Reported measurements

K2CrO4 (Pnma, orthorhombic, 298 K) | experimental | formation enthalpy -1383 kJ/mol
Al2O3 (hexagonal, 298 K) | experimental | formation enthalpy -1675.7 kJ/mol